Values from experiment

## NH4MnF3 (end member)
Measured results
unit cell: a = 4.242 Å

## WIr (ε', B19 β-AuCd-type)
Measured results
unit cell: a = 4.452 Å, b = 2.76 Å, c = 4.811 Å

## Cd (hcp, probably low temperature)
Measured results
unit cell: a = 2.968 Å, c = 5.526 Å

## Mn3Al2Si3O12 (body-centred cubic)
Measured results
unit cell: a = 11.63 Å

## Yb2GeS4 (Sr2GeS4 type, monoclinic, unique axis c)
Measured results
unit cell: a = 6.632 Å, b = 8.128 Å, c = 6.593 Å

## Dy2O2Bi (I4/mmm, polycrystal, ThCr2Si2 type, nominal O amount 1.3)
Measured results
unit cell: a = 3.882 Å, c = 13.273 Å

## W0.56Mo0.44 (bcc, homogenised at 1700 C)
Measured results
unit cell: a = 3.156 Å

## Li (bcc)
Measured results
unit cell: a = 3.491 Å

## CoNbSn (F-43m, powder, MgAgAs type)
Measured results
unit cell: a = 5.947 Å

## Mg (P63/mmc, hcp)
Measured results
unit cell: a = 3.208 Å, c = 5.207 Å

## Tm(OH)3 (hexagonal)
Measured results
unit cell: a = 6.21 Å, c = 3.49 Å

## BN (w-BN, 298 K)
Measured results
unit cell: a = 2.55 Å, c = 4.213 Å

## YbHg (Pm-3m, CsCl type)
Measured results
unit cell: a = 3.731 Å

## SmN (powder, in multiphase product, ammonia at 500 C)
Measured results
unit cell: a = 5.042 Å

## WB2 (P63/mmc, powder, W2B5 type, arc-melted)
Measured results
unit cell: a = 2.985 Å, c = 13.878 Å

## FePO4 (rodolicoite)
Measured results
unit cell: a = 5.048 Å, c = 11.215 Å